Values from experiment

By experiment, one obtains for Cu (near melting point) a mean surface energy of 1.67 J/m². Measurements on Fe (Im-3m, bcc) yield a mean surface energy of 2.1 J/m². By experiment, one obtains for Fe (in helium, 1723 K) a mean surface energy of 2.3 J/m². Measurements on In (high temperature, near melting point) yield a mean surface energy of 0.674 J/m². By experiment, one obtains for Al (473 K) a mean surface energy of 1.1 J/m². Measurements on Al (in ultra high vacuum or helium) yield a mean surface energy of 1.14 J/m². By experiment, one obtains for ZrC (1373 K) a mean surface energy of 0.73 J/m². By experiment, one obtains for C (graphite, solid-vapour, as fibre reinforcement) a mean surface energy of 0.07 J/m². Measurements on Cu (at melting point) yield a mean surface energy of 1.72 J/m². Measurements on Mo (solid-vapor, at the melting point) yield a mean surface energy of 1.96 J/m². Measurements on Ni0.78Cr0.22 (1333 K) yield a mean surface energy of 2.16 J/m². Measurements on Ag (polycrystal) yield a mean surface energy of 1.543 J/m². Measurements on Al2O3 (γ, defect spinel, surface enthalpy) yield a mean surface energy of 1.66 J/m². Measurements on Cu (1243 K) yield a mean surface energy of 1.65 J/m². Measurements on Fe (Fm-3m, γ, high temperature, near melting point) yield a mean surface energy of 2.15 J/m². By experiment, one obtains for Al2O3 (polycrystal, 2123 K) a mean surface energy of 0.9 J/m². By experiment, one obtains for TiO2 (I41/amd, anatase, anhydrous surface) a mean surface energy of 0.74 J/m². By experiment, one obtains for Fe (fcc, 1623 K) a mean surface energy of 2.1 J/m². Measurements on Y2O3 (cubic, surface enthalpy) yield a mean surface energy of 1.66 J/m². By experiment, one obtains for Ni (solid-vapour, nearly isotropic, 1400 K) a mean surface energy of 2.04 J/m². By experiment, one obtains for Ag (polycrystal, surface free energy, wire in He, 1148 to 1205 K) a mean surface energy of 1.14 J/m². Measurements on Ni yield a mean surface energy of 1.9 J/m². By experiment, one obtains for TiO2 (Pbca, brookite, surface enthalpy, from calorimetry of nanocrystalline samples) a mean surface energy of 1 J/m². Measurements on Au (1303 K) yield a mean surface energy of 1.4 J/m². By experiment, one obtains for Ag (measurement temperature uncertain) a mean surface energy of 1.52 J/m². Measurements on Ni (crystal-vapor) yield a mean surface energy of 1.725 J/m². Measurements on Mo (approximate value, 2623 K) yield a mean surface energy of 2.4 J/m². By experiment, one obtains for Zn (673 K) a mean surface energy of 0.87 J/m². Measurements on Au (1173 to 1293 K) yield a mean surface energy of 1.45 J/m².